Reported measurements

ZrC (Fm-3m, NaCl type) by measurement -> unit cell a = 4.699 Å
C60 (polycrystal, 3D-polymerized body-centred orthorhombic, phase A, quenched from 13 GPa, 820 K) by measurement -> unit cell a = 8.67 Å, b = 8.81 Å, c = 12.6 Å
YBa2Cu3O7 (orthorhombic, oxygen content 7-delta) by measurement -> unit cell a = 3.8 Å, b = 3.9 Å, c = 11.7 Å
LaAu0.25Ga3.75 (I4/mmm, BaAl4 type) by measurement -> unit cell a = 4.406 Å, c = 10.231 Å